Researchers measured La1.6667Yb0.3333Zr2O7 (ceramic, trace second phase, about 98% dense) and found that its longitudinal speed of sound is 6720 m/s.

When SiO2 (amorphous, from leaky creeping wave, 30 MHz, 293 K) is measured, the longitudinal speed of sound is 5930 m/s.

Researchers measured Mo (293 K) and found that its longitudinal speed of sound is 6480 m/s.

Researchers measured Ba0.4Na0.2NbO3 (mm2, piezoelectrically stiffened, thickness-extensional mode, along c) and found that its longitudinal speed of sound is 6150 m/s.

When LiGaO2 (mm2, thickness extensional, piezoelectrically stiffened, along c) is measured, the longitudinal speed of sound is 6260 m/s.

When Hf (P63/mmc, hcp, 293 K) is measured, the longitudinal speed of sound is 3670 m/s.

Researchers measured Al (approximate, rounded value) and found that its longitudinal speed of sound is 6000 m/s.

When Au (hard drawn, 293 K) is measured, the longitudinal speed of sound is 3240 m/s.

Researchers measured Cu0.7Zn0.3 (polycrystal, yellow brass) and found that its longitudinal speed of sound is 4700 m/s.

When Fe (soft iron, 293 K) is measured, the longitudinal speed of sound is 5960 m/s.

When Sb (R-3m, α-As type) is measured, the longitudinal speed of sound is 3140 m/s.

Researchers measured Pt (from measured elastic properties) and found that its longitudinal speed of sound is 3960 m/s.

When LiNbO3 (along 36° rotated Y-cut normal) is measured, the longitudinal speed of sound is 7340 m/s.

When NaCN (Fm-3m, cubic, NaCl type (NaCN I), along [100], 293 K) is measured, the longitudinal speed of sound is 3980 m/s.

Researchers measured Au and found that its longitudinal speed of sound is 3320 m/s.

When CaAl2Si2O8 (anorthite, average over crystal directions, 298 K) is measured, the longitudinal speed of sound is 7050 m/s.